| formula | unit cell, measured |
|---|---|
| Sr9N2Sn3 (Fm-3m, inverse perovskite, 2x2x2 supercell, nitrogen-deficient, partially ordered nitrogen) | a = 10.46 Å |
| InN (F-43m, zincblende, 298 K) | a = 4.98 Å |
| Cd5(PO4)3Cl (apatite) | a = 9.67 Å, c = 6.5 Å |
| CuO | a = 4.65 Å, c = 5.11 Å |
| Cd2Ta2O7 (Fd-3m, pyrochlore) | a = 10.376 Å |
| La(OH)3 (P63/m, hexagonal) | a = 6.531 Å, c = 3.853 Å |
| Co2.85Tb4.15B6 (R-3m, powder, Co2Pr5B6 type) | a = 5.4 Å, c = 23.2 Å |
| Ca(NH3)6I2 (J1_1 (K2PtCl6 type)) | a = 11.26 Å |